Laboratory data

- NpAs: Curie-Weiss temperature (experimental) 185 K
- Cs2MnF5: Curie-Weiss temperature (experimental) -345 K
- CeIn (fit above about 73 K): Curie-Weiss temperature (experimental) 6 K
- HoB4: Curie-Weiss temperature (experimental) -21 K
- Tb2O1.6F0.4Bi (polycrystal, nominal 20% F on O site): Curie-Weiss temperature (experimental) -25.1 K
- NdCu2Si2: Curie-Weiss temperature (experimental) -7 K
- Dy0.2Er0.8Al2: Curie-Weiss temperature (experimental) 24 K
- BiMnO3 (monoclinic distorted perovskite): Curie-Weiss temperature (experimental) 110 K
- Mn(NH3)6Cl2 (uncertainty 0.2 K): Curie-Weiss temperature (experimental) -0.2 K
- Cr2O3 (very approximate, Curie-Weiss law poorly obeyed): Curie-Weiss temperature (experimental) -550 K
- MnS2 (Pa-3, pyrite): Curie-Weiss temperature (experimental) -600 K
- Mn0.5Zn0.5F2 (P42/mnm, rutile, Curie-Weiss fit 76-295 K): Curie-Weiss temperature (experimental) -49.5 K
- Pt0.99939Co0.00061 (dilute Co impurity, Curie-Weiss fit after subtracting Pt host, 1.5 to 50 K): Curie-Weiss temperature (experimental) -1.8 K
- Ru2MnSi: Curie-Weiss temperature (experimental) 21 K
- MnSe (Fm-3m, NaCl(B1) type): Curie-Weiss temperature (experimental) -297 K
- Ce: Curie-Weiss temperature (experimental) -45 K
- ZnMn0.5Ga1.5O4 (spinel, quenched from 1150 °C): Curie-Weiss temperature (experimental) -60 K
- LaBaCo2O5.5 (ordered oxygen-deficient perovskite, approximate): Curie-Weiss temperature (experimental) -290 K
- Fe2F5(H2O)2 (powder): Curie-Weiss temperature (experimental) -179 K
- SmFe4P12 (Im-3, filled skutterudite): Curie-Weiss temperature (experimental) 0.1 K
- NdNiSi (Pnma, TiNiSi type): Curie-Weiss temperature (experimental) -15 K
- Gd2Ti2O7 (Fd-3m, pyrochlore): Curie-Weiss temperature (experimental) -10 K
- UBi2 (P4/nmm): Curie-Weiss temperature (experimental) -53 K
- Pr (α, fit over 78-480 K): Curie-Weiss temperature (experimental) -21 K